[lab-measured] TiC (1 kgf load, 293 K): Knoop hardness = 27.8 GPa